Reported measurements

composition & method & static permittivity \\
\hline
Si3N4 (ceramic, at 1 MHz, 298 K) & experiment & 6.1 \\
BaCa4Nb2TiO12 (ceramic, at 3.4 GHz) & experiment & 58 \\
SrTiO3 (cubic, approximate) & experiment & 300 \\
La(Mg0.5Ti0.5)O3 (cubic) & experiment & 26.5 \\
Bi1.5Zn0.5Ti1.5Nb0.5O7 (ceramic, cubic pyrochlore) & experiment & 210 \\
KTiOAsO4 (orthorhombic, eps22, unclamped, along b) & experiment & 12 \\
SiO2 (α-quartz, constant strain, in the basal plane) & experiment & 4.435 \\
PbTiO3 (ceramic, approximate, undoped) & experiment & 200 \\
Al2O3 (trigonal, along c) & experiment & 11.6 \\
Zn(NH4)2(SO4)2(H2O)6 (along b) & experiment & 6.62 \\
MnWO4 (P2/c, ceramic, wolframite, at microwave frequency) & experiment & 14.8 \\
Si3N4 (ceramic, hot-pressed, at 10 GHz) & experiment & 7.9 \\
La3Ga5.5Nb0.5O14 (langanite, along a) & experiment & 20.09 \\
CaCO3 (R-3c, calcite, at 400 MHz, in the basal plane) & experiment & 8.5 \\
Ba3Zn0.5Co0.5NbTaO9 (ceramic, perovskite, at microwave frequency, over 95.5% dense) & experiment & 35.09 \\
InAs & experiment & 14.54 \\
Al2O3 (representative value, low audio frequency, 298 K) & experiment & 8.8 \\
Ca0.3Li0.2Nd0.3Dy0.1TiO3 (ceramic, at microwave frequency) & experiment & 98 \\
CuCl (cubic, point group -43m, 298 K) & experiment & 7.5 \\
YAlO3 (ceramic, at microwave frequency) & experiment & 16 \\
MnWO4 (tensor component eps11, 5 to 500 kHz, along a, 298 K) & experiment & 19.3 \\
FeCO3 (R-3c, siderite, older method, natural crystal, in the basal plane) & experiment & 7.82 \\
LiTaO3 (unclamped, along a) & experiment & 51 \\
Al2Si2O5(OH)4 (298 K) & experiment & 11.8 \\
PbZr0.965Ti0.035O3 (ceramic, doped with 1 mol% Nb2O5) & experiment & 315 \\
NiWO4 (component 33, 5-500 kHz, along c, 298 K) & experiment & 19.7 \\
SiO2 (amorphous) & experiment & 3.84 \\
KCl & experiment & 4.78 \\
SiO2 (quartz, constant stress (free), X-cut, along a) & experiment & 4.5 \\
KH2AsO4 (tetragonal, point group -42m, clamped, along c) & experiment & 19 \\
LiNbO3 (trigonal, clamped (constant strain), along c) & experiment & 29 \\
Li2TiO3 (ceramic, β, monoclinic, microwave frequency, sintered at 1250 C, not fully dense (3.183 g/cm3)) & experiment & 22.2 \\